Experimental results

composition, source, diffusion prefactor D0 [cm²/s]
"Fe (Im-3m, δ, for Fe, 1686 to 1780 K)", experimental, 1.9
"Fe (chemical diffusion, 0-0.2 at% Be, for Be, 1073 to 1373 K)", experimental, 1